SrS (halite, 298 K) by measurement -> band gap 4.1 eV
Cs2Cd3Te4 by measurement -> band gap 2.45 eV
Y2O3 (host lattice of Eu-doped phosphor) by measurement -> band gap 5.6 eV
MgBi2O6 (approximate, n-type conducting) by measurement -> band gap 1.8 eV